Experimental results

Task: give the experimental result for Si (300 K).
Answer: thermal conductivity 1.42 W/(cm K)

Task: give the experimental result for Zr (4.2 K).
Answer: thermal conductivity 0.127 W/(cm K)

Task: give the experimental result for In0.34Ga0.66As (polycrystal, undoped or lightly doped, 298 K).
Answer: thermal conductivity 0.056 W/(cm K)

Q: What thermal conductivity has been measured for Mn (4.2 K)?
A: 0.0037 W/(cm K).

Task: give the experimental result for Au (99.999+% pure, recommended value, 80 K).
Answer: thermal conductivity 3.52 W/(cm K)

Task: give the experimental result for Y3Al5O12 (Nd-doped, 1.4e20 cm-3, 197 K).
Answer: thermal conductivity 0.216 W/(cm K)

Q: What thermal conductivity has been measured for Ti (400 K)?
A: 0.204 W/(cm K).

Q: What thermal conductivity has been measured for Ta (at least 99.9% pure, 10 K)?
A: 1.08 W/(cm K).

Q: What thermal conductivity has been measured for C (Fd-3m, film, diamond, CVD film, sample SQ-F-B, round robin mean, 30% scatter)?
A: 7.6 W/(cm K).

Q: What thermal conductivity has been measured for Nb (purity at least 99.9%, 70 K)?
A: 0.61 W/(cm K).

Q: What thermal conductivity has been measured for ZrSiO4 (zircon, natural crystal with some impurity, along c, 362.2 K)?
A: 0.0403 W/(cm K).

Q: What thermal conductivity has been measured for In0.64Ga0.36As (polycrystal, undoped or lightly doped, 298 K)?
A: 0.055 W/(cm K).

Q: What thermal conductivity has been measured for Pt (at least 99.9% pure, 10 K)?
A: 12.3 W/(cm K).

Task: give the experimental result for Ni (high-purity specimen, 300 K).
Answer: thermal conductivity 0.907 W/(cm K)

Q: What thermal conductivity has been measured for U (373 K)?
A: 0.263 W/(cm K).

Task: give the experimental result for Zr0.838Y0.162O1.919 (ceramic, sintered, 86.7% dense, corrected to zero porosity, 922.1 K).
Answer: thermal conductivity 0.0159 W/(cm K)

Task: give the experimental result for U0.823Mo0.177 (298 K).
Answer: thermal conductivity 0.148 W/(cm K)

Task: give the experimental result for Ce (fcc, 300 K).
Answer: thermal conductivity 0.114 W/(cm K)

Q: What thermal conductivity has been measured for Cu (highly purified specimen, 300 K)?
A: 4.01 W/(cm K).

Task: give the experimental result for C (Fd-3m, diamond, type IIa, 150 K).
Answer: thermal conductivity 60.2 W/(cm K)

Task: give the experimental result for W (at least 99.9% pure, 14 K).
Answer: thermal conductivity 60.4 W/(cm K)

Q: What thermal conductivity has been measured for Dy (provisional value, in the basal plane, 273.2 K)?
A: 0.101 W/(cm K).

Task: give the experimental result for W (573 K).
Answer: thermal conductivity 1.49 W/(cm K)

Q: What thermal conductivity has been measured for Bi2(SnO3)3 (ceramic, sample density 7.60 g/cm3, 412.1 K)?
A: 0.0287 W/(cm K).

Q: What thermal conductivity has been measured for BaTiO3 (405.2 K)?
A: 0.0415 W/(cm K).

Task: give the experimental result for Al2O3 (1400 K).
Answer: thermal conductivity 0.06 W/(cm K)

Q: What thermal conductivity has been measured for Nb (at least 99.9% pure, 1400 K)?
A: 0.705 W/(cm K).

Task: give the experimental result for SiC (F-43m, polycrystal, β, CVD, grain size about 0.05 um, 373 K).
Answer: thermal conductivity 0.137 W/(cm K)

Q: What thermal conductivity has been measured for Mo (700 K)?
A: 1.22 W/(cm K).

Task: give the experimental result for Be (1000 K).
Answer: thermal conductivity 0.96 W/(cm K)

Q: What thermal conductivity has been measured for Ga (along b, 273.2 K)?
A: 0.884 W/(cm K).

Q: What thermal conductivity has been measured for Ga0.55In0.45Sb (polycrystal, n- or p-type, Te or Zn doped, 300 K)?
A: 0.063 W/(cm K).